SmZn (congruent) by measurement -> melting point 960 °C
TaB2 (hexagonal) by measurement -> melting point 3140 °C
GdFe3 (incongruent) by measurement -> melting point 1180 °C
Al2O3 (alpha) by measurement -> melting point 2054 °C
Fe3Si (Fm-3m, BiF3 type) by measurement -> melting point 1300 °C
SmBr2 (approximate value) by measurement -> melting point 700 °C
Si(NCO)4 by measurement -> melting point 26 °C
TlI (β (red, cubic)) by measurement -> melting point 441.7 °C
Ce2O3 (P-3m1, D5_2 type, trigonal) by measurement -> melting point 2210 °C
Cs2FeCl4 by measurement -> melting point 557 °C
Li4SiO4 by measurement -> melting point 1249 °C
OsF6 (cubic) by measurement -> melting point 33.4 °C
AsCl3 by measurement -> melting point -16.3 °C
Pt0.826Rh0.174 (10 wt% Rh) by measurement -> melting point 1850 °C
Na5P3O10 by measurement -> melting point 622 °C
K2FeCl4 (β, incongruent) by measurement -> melting point 374 °C
CuSbS2 (Pnma, chalcostibite, congruent) by measurement -> melting point 551 °C
NH4NO3 (solid) by measurement -> melting point 167.8 °C
CdTe (maximum melting point) by measurement -> melting point 1092 °C
Y2SiO5 (C2/c, ceramic, X2) by measurement -> melting point 1950 °C
SnNi6Te5 (incongruent) by measurement -> melting point 867 °C
Al (polycrystal, EC-0 conductor grade, annealed) by measurement -> melting point 660 °C
LaMnO3 by measurement -> melting point 1880 °C
CsN3 (tetragonal) by measurement -> melting point 310 °C